Reported measurements

formula	melting point (measured) [°C]
CeN (Fm-3m, rock-salt)	2560
FeAs2 (Pnnm)	990
Rh2Sb (congruent, approximate)	1440
Y3Al5O12 (Ia-3d, garnet)	1970
LiPO3	634
Fe (bcc)	1540
Al2O3 (R-3c, sapphire)	2050
PbTiO3	1280
Ag2S (argentite)	845
Mg2Si (Fm-3m, antifluorite)	1090
Rb2Cu3Cl5 (incongruent)	190
EuCdGeS4 (orthorhombic, congruent)	997
K2UCl5	625
CaAl2 (congruent)	1080
Cr	1900
Ca2SiO4	2120